Laboratory data

[lab-measured] Nb0.75Ti0.25: superconducting temperature = 9.9 K
[lab-measured] Sc20Zr20Nb20Rh20Pd20 (Pm-3m, CsCl type): superconducting temperature = 5.2 K
[lab-measured] Ti0.48Nb0.52 (Im-3m, bcc): superconducting temperature = 9.8 K
[lab-measured] CsHo2Fe4As4O2 (I4/mmm, 12442 type, maximum Tc): superconducting temperature = 33 K